Reported measurements

[experimental] Cd3In2Te6: band gap = 1.16 eV
[experimental] ZnO (film, n+ doped transparent layer): band gap = 3.2 eV
[experimental] WS2 (layer-type): band gap = 1.35 eV
[experimental] FeSi (P213, ε, B20): band gap = 0.06 eV
[experimental] CsF (Fm-3m, NaCl type): band gap = 10.0 eV
[experimental] Li3Sb (P63/mmc, α, Na3As type, thermal gap, approximate): band gap = 1.0 eV
[experimental] GaP (indirect, 4 K): band gap = 2.38 eV
[experimental] PbTe (298 K): band gap = 0.33 eV